Reported measurements

Experiments find that AgBr has a zone-centre TO phonon of 79.63 cm⁻¹. Experiments find that CdTe has a zone-centre TO phonon of 141.1 cm⁻¹. Experiments find that ZnO (P63mc, wurtzite, A1, 298 K) has a zone-centre TO phonon of 378 cm⁻¹. Experiments find that NaF (Fm-3m, rock-salt) has a zone-centre TO phonon of 239 cm⁻¹.